Laboratory data

- Nb6Sn5 (Ti6Sn5 type): unit cell (measured) a = 16.814 Å, b = 9.206 Å, c = 5.649 Å
- GdFeO3 (orthorhombic): unit cell (measured) a = 5.349 Å, b = 5.611 Å, c = 7.669 Å
- Nd0.39Y0.61Al3(BO3)4: unit cell (measured) a = 9.307 Å, c = 7.257 Å
- NiSi (B31): unit cell (measured) a = 5.18 Å, b = 3.33 Å, c = 5.6 Å
- Ga2S3 (α, monoclinic, ordered): unit cell (measured) b = 6.41 Å, c = 7.038 Å
- Li0.5Al2.5O4 (spinel): unit cell (measured) a = 7.91 Å
- Cs (Im-3m, bcc): unit cell (measured) a = 6.045 Å
- PuO2 (298 K): unit cell (measured) a = 5.395 Å
- AmAlO3 (trigonal perovskite, hexagonal axes): unit cell (measured) a = 5.336 Å
- NH4Br (Fm-3m, NaCl type (B1), above 411 K): unit cell (measured) a = 6.9 Å
- NiAl3 (D0_20, Pbnm setting): unit cell (measured) a = 4.8 Å, b = 6.6 Å, c = 7.35 Å
- Pb8BiNa(PO4)6F2 (P63/m, apatite): unit cell (measured) a = 9.732 Å, c = 7.246 Å
- TlI (Pm-3m, CsCl type): unit cell (measured) a = 4.198 Å
- Cd (P63/mmc, hexagonal close-packed): unit cell (measured) a = 2.979 Å, c = 5.617 Å
- Tl0.85Cr0.15Sr2CaCu2O7 (polycrystal, Tl-1212, nominal composition): unit cell (measured) a = 3.82 Å, c = 12.019 Å
- Na4Cu8Ge3S12(H2O)2 (cubic): unit cell (measured) a = 17.574 Å